Experimental results

formula & method & bond length [Å] \\
\hline
U2N2S (P-3m1, Ce2O2S type, for U-N, 4 K) & experiment & 2.29 \\
La0.91Ce0.09FeO3 (orthorhombic perovskite, Fe-O2 bond, for Fe-O) & experiment & 1.973 \\
Ag3PO4 (cubic, shorter of two Ag-O distances, for Ag-O) & experiment & 2.345 \\
Li2N2 (for N-N) & experiment & 1.3 \\
Hf (for Hf-Hf) & experiment & 3.14 \\
CsMnF4(H2O)2 (C2/c, monoclinic, C2/c, for Mn-F) & experiment & 1.847 \\
KH2PO4 (Fdd2, low-temperature orthorhombic, P-O to oxygen without H, for P-O, 77 K) & experiment & 1.508 \\
NaNH4SeO4(H2O)2 (II, Na(II)-O3', for Na-O, 148 K) & experiment & 2.39 \\
YB12 (Fm-3m, UB12 type, for Y-B) & experiment & 2.783 \\
Nb3Cl5O2 (mean, face-capping inner Cl, for Nb-Cl) & experiment & 2.454 \\
AlPO4 (P3121 or P3221, for Al-O) & experiment & 1.7 \\
Cu(NO3)2HgO(H2O)3 (regular CuO6 octahedron, equatorial and axial equal, for Cu-O) & experiment & 2.1 \\
CrCl2 (four shorter bonds, for Cr-Cl) & experiment & 2.4 \\
Na2MnF5 (equatorial F, shortest bond, second Mn site, for Mn-F) & experiment & 1.841 \\
CrCl2 (four short bonds of Jahn-Teller elongated octahedron, for Cr-Cl) & experiment & 2.4 \\
Eu2O3 (Ia-3, Mn2O3 type, mean distance, six-coordinate metal, for Eu-O) & experiment & 2.32 \\
Zr(SO4)2(H2O) (P-1, γ, S(2)-O(6), for S-O) & experiment & 1.47 \\
Zn (P63/mmc, hcp, shorter of two near distances, for Zn-Zn, 298 K) & experiment & 2.66 \\
SiO2 (α, for Si-O) & experiment & 1.61 \\
Zn0.836Mg0.164Fe(SO4)2(OH)(H2O)7 (zincobotryogen, mean over S(1)O4 tetrahedron, for S-O) & experiment & 1.472 \\
Cs2(Ni(H2O)6)3(HPO3)4 (C2/m, mean over the coordination polyhedron, for P-H) & experiment & 1.322 \\
TeCl4 (C2/c, mean of three terminal Cl, for Te-Cl, 293 K) & experiment & 2.311 \\
CuMn2O4 (Fd-3m, for Mn-O) & experiment & 1.95 \\
CaCu2.3Mn4.7O12 (Im-3, perovskite-related, cubic Im3, nominally CaCu3Mn4O12, composition from neutron refinement, for Ca-O) & experiment & 2.563 \\